Reported measurements

[measured] YBa2Cu3O7 (Y123): superconducting temperature = 91 K